Task: give the experimental result for Na3AlF6 (film, cryolite, nominal value for optical coatings).
Answer: refractive index 1.33

Q: What refractive index has been measured for MnAl2(SO4)4(H2O)22 (at 589 nm, apjohnite, least principal value)?
A: 1.478.

Task: give the experimental result for SiO2 (amorphous, film, at 546 nm, thermal oxide, high-pressure wet oxidation).
Answer: refractive index 1.48

Task: give the experimental result for LiNbO3 (at 532 nm, along c).
Answer: refractive index 2.2265

Q: What refractive index has been measured for Al6Si2O13 (at 589 nm, mullite, natural, minor Ti and Fe, least principal value)?
A: 1.651.

Task: give the experimental result for ZrO2 (film, at 550 nm, deposited on substrate at 200 C).
Answer: refractive index 2.05

Q: What refractive index has been measured for CaSiO3 (at 589 nm, parawollastonite, natural, near-ideal composition, middle principal value)?
A: 1.628.

Q: What refractive index has been measured for Cs2Ni(SO4)2(H2O)6 (at 434 nm, least principal value)?
A: 1.5192.